Laboratory data

Fe (Im-3m, bcc, K1, 298 K) | experimental | magnetic anisotropy constant 0.048 MJ/m³
SmCo4B | experimental | magnetic anisotropy constant 30.2 MJ/m³
MnFe2O4 (cubic, K1, 298 K) | experimental | magnetic anisotropy constant -0.003 MJ/m³
YCo5 (total uniaxial anisotropy energy) | experimental | magnetic anisotropy constant 7 MJ/m³
BaFe12O19 (M-type hexagonal ferrite, 293 K) | experimental | magnetic anisotropy constant 0.33 MJ/m³
Ni (K1, 298 K) | experimental | magnetic anisotropy constant -0.0057 MJ/m³
Fe0.1Co0.2Ni0.7 (K1; composition in %, 293 K) | experimental | magnetic anisotropy constant -0.0029 MJ/m³
Ni50.7Mn28.4Ga20.9 (5M martensite, uniaxial Ku) | experimental | magnetic anisotropy constant 0.17 MJ/m³
Gd21Co79 (amorphous, film, perpendicular anisotropy of film) | experimental | magnetic anisotropy constant 0.01 MJ/m³
Fe3O4 (290 K) | experimental | magnetic anisotropy constant -0.014 MJ/m³
Y2Fe14B (P42/mnm, 4.2 K) | experimental | magnetic anisotropy constant 0.7 MJ/m³
Fe0.903Si0.097 (K1; 5.1 wt% Si, 195 K) | experimental | magnetic anisotropy constant 0.0325 MJ/m³
Co0.041Mn0.878Fe2.068O4 (200 K) | experimental | magnetic anisotropy constant 0.01729 MJ/m³
Co0.499Ni0.501 (K1; composition converted from mass %, 293 K) | experimental | magnetic anisotropy constant -0.0108 MJ/m³
Fe0.10Co0.10Ni0.80 (Fm-3m, fcc, K1; alloy percentages not stated as at.% or wt.%, 473 K) | experimental | magnetic anisotropy constant -0.0002 MJ/m³
Ni0.75Fe2.25O4 (cubic ferrite, 293 K) | experimental | magnetic anisotropy constant -0.0049 MJ/m³
CoPt (P4/mmm, AuCu type, fully ordered, single domain variant, annealed at 750 C in a field) | experimental | magnetic anisotropy constant 4.3 MJ/m³
FeNi (P4/mmm, film, L1_0) | experimental | magnetic anisotropy constant 0.7 MJ/m³
Co (uniaxial Ku1, 4.2 K) | experimental | magnetic anisotropy constant 0.7 MJ/m³
Ni (Fm-3m, fcc, first-order cubic constant, labelled K4, 298 K) | experimental | magnetic anisotropy constant -0.0045 MJ/m³
La2Fe14B (effective K1, 4.2 K) | experimental | magnetic anisotropy constant 0.7 MJ/m³
Co0.9Fe2.1O4 (Fd-3m, spinel, aged at 150 °C for 3 days, 298 K) | experimental | magnetic anisotropy constant 0.29 MJ/m³
Ni52.1Mn27.3Ga20.6 (NM martensite, uniaxial Ku) | experimental | magnetic anisotropy constant -0.203 MJ/m³
YMnO3 (hexagonal, uniaxial K1, derived assuming g = 2.0 and very small K2) | experimental | magnetic anisotropy constant -3.2 MJ/m³
Y3Fe5O12 (Ia-3d, garnet) | experimental | magnetic anisotropy constant -0.00062 MJ/m³
Ni80Fe20 (cubic, 298 K) | experimental | magnetic anisotropy constant -0.0005 MJ/m³
Ni (fcc, K1, 298 K) | experimental | magnetic anisotropy constant -0.0045 MJ/m³
FePt (tetragonal, 298 K) | experimental | magnetic anisotropy constant 6.6 MJ/m³
Ni3Fe (K1, atomically ordered) | experimental | magnetic anisotropy constant -0.0025 MJ/m³
BaFe18O27 (W-type hexaferrite, uniaxial constant K1' of hexagonal crystal, 298 K) | experimental | magnetic anisotropy constant 0.34 MJ/m³
Mg0.072Ti0.50Fe2.428O4 (Fd-3m, spinel, natural crystal, 298 K) | experimental | magnetic anisotropy constant -0.00126 MJ/m³
Mn0.20Ni0.40Fe2.40O4 (K1, 290 K) | experimental | magnetic anisotropy constant -0.0045 MJ/m³